Values from experiment

By experiment, one obtains for NH4ClO4 (cubic, high-temperature phase, stable above 513 K) a density of 1760 kg/m³.
By experiment, one obtains for Rh (1000 K) a density of 12200 kg/m³.
Measurements on Pa (polycrystal, 1000 K) yield a density of 15000 kg/m³.
By experiment, one obtains for (ZrO2)0.8212(Y2O3)0.1788 (cubic, 293 K) a density of 5830 kg/m³.
Measurements on Ta (1000 K) yield a density of 16200 kg/m³.